- Ir (Fm-3m, fcc, 298 K): heat capacity (experimental) 24.95 J/(mol K)
- SiO2 (300 K): heat capacity (experimental) 44.7 J/(mol K)
- Cu3SbSe4 (298 K): heat capacity (experimental) 201 J/(mol K)
- K2SO4 (298 K): heat capacity (experimental) 131.5 J/(mol K)
- C (graphite, pyrolytic, 300 K): heat capacity (experimental) 8.52 J/(mol K)
- BaO (Fm-3m, rock salt, 298 K): heat capacity (experimental) 47.28 J/(mol K)
- IrO2 (P42/mnm, C4 type, 298 K): heat capacity (experimental) 57.3 J/(mol K)
- AgI (298 K): heat capacity (experimental) 54.43 J/(mol K)
- CdSO4 (298 K): heat capacity (experimental) 100 J/(mol K)
- NaF (298.15 K): heat capacity (experimental) 46.82 J/(mol K)
- Bi (mean over 0-100 C, 273 to 373 K): heat capacity (experimental) 25.9 J/(mol K)
- Mg1.8Fe0.2SiO4 (Pnma, olivine, 300 K): heat capacity (experimental) 120 J/(mol K)
- CdTe (F-43m, 298.15 K): heat capacity (experimental) 49.89 J/(mol K)
- NaCl (rocksalt, 298 K): heat capacity (experimental) 53.8 J/(mol K)
- VF4 (298.15 K): heat capacity (experimental) 107 J/(mol K)
- Pt (298 K): heat capacity (experimental) 25.85 J/(mol K)
- HgBr2 (Cmc21, 298 K): heat capacity (experimental) 75.3 J/(mol K)
- Cu0.903Zn0.097: heat capacity (experimental) 24 J/(mol K)
- KHF2 (alpha, 298 K): heat capacity (experimental) 76.94 J/(mol K)
- Bi (near room temperature): heat capacity (experimental) 25.5 J/(mol K)
- CuFeS2 (chalcopyrite, 298 K): heat capacity (experimental) 101 J/(mol K)
- CdO: heat capacity (experimental) 43.4 J/(mol K)
- AgI (from polynomial fit to data, 298 K): heat capacity (experimental) 54.422 J/(mol K)
- Sn (β, 300 K): heat capacity (experimental) 26.9 J/(mol K)
- Pb (273 K): heat capacity (experimental) 26.29 J/(mol K)
- U (orthorhombic, 293 K): heat capacity (experimental) 27.8 J/(mol K)
- NaI (cubic): heat capacity (experimental) 52.5 J/(mol K)
- AgCNO (313 K): heat capacity (experimental) 77.6 J/(mol K)
- Nb (bcc, 293 K): heat capacity (experimental) 24.9 J/(mol K)
- Sb4O6 (orthorhombic, 298 K): heat capacity (experimental) 202.7 J/(mol K)
- Pr (P63/mmc, α, double close-packed hexagonal, 298 K): heat capacity (experimental) 27.45 J/(mol K)
- NH4H2PO4 (298 K): heat capacity (experimental) 142 J/(mol K)